Laboratory data

In the laboratory, C (Fd-3m, diamond, adiabatic, 298 K) shows an elastic constant C11 of 1080 GPa.

According to lab measurements, Ni (fcc, 0 K) has an elastic constant C11 of 261 GPa.

In the laboratory, Ni (298 K) shows an elastic constant C11 of 250 GPa.

According to lab measurements, GaP (300 K) has an elastic constant C11 of 141 GPa.

In the laboratory, CoO (Fm-3m, rock salt) shows an elastic constant C11 of 261 GPa.

In the laboratory, PbTe (200 K) shows an elastic constant C11 of 116 GPa.

In the laboratory, LiNbO3 (constant electric field) shows an elastic constant C11 of 201 GPa.

In the laboratory, Mg1.82Fe0.18SiO4 (olivine, 298 K) shows an elastic constant C11 of 320 GPa.

According to lab measurements, ZnS (F-43m, sphalerite, 298 K) has an elastic constant C11 of 102 GPa.

According to lab measurements, Ho (P63/mmc, α, hcp, adiabatic, 300 K) has an elastic constant C11 of 76 GPa.

In the laboratory, Cd (80 K) shows an elastic constant C11 of 129 GPa.

In the laboratory, C (Fd-3m, diamond, 298 K) shows an elastic constant C11 of 1020 GPa.